Measured properties

When NaFePO4 (at 589 nm, maricite, middle principal value) is measured, the refractive index is 1.695.
Researchers measured SiC (hexagonal (moissanite)) and found that its refractive index is 2.65.
Researchers measured YVO4 (at 587.56 nm, in the basal plane) and found that its refractive index is 2.0027.
When KH2PO4 (at 560 nm, in the basal plane) is measured, the refractive index is 1.512.
When GaP (at 632 nm, 298 K) is measured, the refractive index is 3.3.
When Cu2AsO4OH (at 589 nm, olivenite) is measured, the refractive index is 1.788.
When MnSO4(H2O)4 (at 589 nm, greatest principal value, 298 K) is measured, the refractive index is 1.522.
When U(UO2)3(PO4)2(OH)6(H2O)2 (at 589 nm, metavanmeersscheite, single value) is measured, the refractive index is 1.65.
When Si (at 4000 nm) is measured, the refractive index is 3.4.
When ZnS (at 589 nm, 293 K) is measured, the refractive index is 2.35.
Researchers measured LiF (at 210 nm) and found that its refractive index is 1.4346.
Researchers measured Na3VO4(H2O)10 (at 671 nm, along c) and found that its refractive index is 1.5408.
Researchers measured CuGaSe2 (at 2000 nm, in the basal plane) and found that its refractive index is 2.743.
Researchers measured Mn3B7O13Cl (at 589 nm, least principal value) and found that its refractive index is 1.732.
Researchers measured Lu2O3 (at 589 nm, B-type, only one index listed) and found that its refractive index is 1.99.
Researchers measured ThB2O5 (C2/m, at 589.3 nm, monoclinic, least principal value, 298 K) and found that its refractive index is 1.729.